Laboratory data

KMg3AlSi3O10(OH)2 (phlogopite, recalculated with revised brucite enthalpy and heat capacity) | experimental | formation enthalpy -6203.9 kJ/mol
FeS (298 K) | experimental | formation enthalpy -100 kJ/mol
BaCO3 (Pnma, witherite, 298 K) | experimental | formation enthalpy -1219.6 kJ/mol
BeCl2 (298 K) | experimental | formation enthalpy -496.55 kJ/mol
ZrF4 | experimental | formation enthalpy -1910 kJ/mol
SiC (α, hexagonal, 298 K) | experimental | formation enthalpy -62.8 kJ/mol
CaCO3 (calcite, 298.15 K) | experimental | formation enthalpy -1209.1 kJ/mol
CaBr2(H2O)6 (P-31m, trigonal, 298 K) | experimental | formation enthalpy -2499 kJ/mol